## Ba8Cu5.01Si5.93Ge34.28Sn0.55 (Pm-3n, polycrystal, type-I clathrate)
Experimental results
unit cell: a = 10.667 Å